Values from experiment

| formula | Young's modulus [GPa], measured |
|---|---|
| Zn (hexagonal, along c) | 34.89 |
| Cu0.647Zn0.353 (polycrystal, α (fcc), nominal composition, converted from wt% Zn) | 110 |
| PbSe (polycrystal) | 64.3 |
| Mo0.682Re0.318 (polycrystal, bcc, recrystallized, 293 K) | 367 |
| ZnTe (F-43m, zincblende, on (111) plane, along in (111) plane) | 63.2 |
| Ta42Ni36Co22 (amorphous) | 170 |
| SiC (ceramic, pressureless sintered with aids, density 3.08-3.15 g/cm3) | 400 |
| Cd | 50 |